[lab-measured] AgGaS2: band gap = 2.5 eV
[lab-measured] Ga2O3 (R-3c, α (corundum)): band gap = 5.3 eV
[lab-measured] ZnSe (direct, mainly room-temperature values): band gap = 2.67 eV
[lab-measured] Pb0.8Sn0.2Te (Fm-3m, NaCl type, 300 K): band gap = 0.2 eV
[lab-measured] GaSb (zincblende, direct, 300 K): band gap = 0.75 eV
[lab-measured] Cu2FeSnS4 (powder, flower-like particles, microwave synthesis): band gap = 1.52 eV
[lab-measured] WS2 (2H, three layers thick): band gap = 1.53 eV
[lab-measured] AgInS2: band gap = 1.9 eV
[lab-measured] LaCrO3 (powder): band gap = 3.21 eV
[lab-measured] KF (Fm-3m, cubic NaCl): band gap = 11.0 eV
[lab-measured] GaP: band gap = 2.22 eV
[lab-measured] CuBr (F-43m, sphalerite, direct, 300 K): band gap = 2.94 eV
[lab-measured] C (amorphous, film, diamond-like carbon, pulsed laser deposited, YAG laser): band gap = 0.98 eV
[lab-measured] Ge0.93Sn0.07 (film, PL peak, direct and indirect not resolved, strain-relaxed, photoluminescence, 298 K): band gap = 0.55 eV
[lab-measured] Cu2ZnGeSe4: band gap = 1.52 eV
[lab-measured] GaN (P63mc, wurtzite): band gap = 3.37 eV
[lab-measured] GaP (F-43m, zincblende, 0 K): band gap = 2.35 eV
[lab-measured] MgO (cubic): band gap = 7.5 eV
[lab-measured] CdGa2S4 (I-4, direct, no indirect transitions seen, optical absorption): band gap = 3.25 eV
[lab-measured] Mg2SnS4 (orthorhombic, approximate): band gap = 2.05 eV
[lab-measured] CeO2 (bulk): band gap = 3.2 eV
[lab-measured] CuGaSe2: band gap = 1.63 eV
[lab-measured] SiC (3C, 300 K): band gap = 2.36 eV
[lab-measured] Cs3Sb (cubic, p-type): band gap = 1.6 eV